{"formula": "Ba3.14Bi2.39Sn0.61S8 (orthorhombic)", "source": "measured", "unit cell": "a = 12.45 Å, b = 4.31 Å, c = 28.79 Å"}
{"formula": "Sc (P63/mmc, hcp, along a)", "source": "measured", "unit cell": "a = 3.31 Å"}
{"formula": "Ag2CdGeS4 (orthorhombic, Pmn2_1)", "source": "measured", "unit cell": "b = 6.85 Å"}
{"formula": "Y2BaCuO5", "source": "measured", "unit cell": "a = 7.12 Å, b = 12.16 Å, c = 5.65 Å"}